Experimental results

According to lab measurements, KAl3Si3O10(OH)2 (muscovite 3T) has a unit cell of a = 5.203 Å, c = 29.988 Å.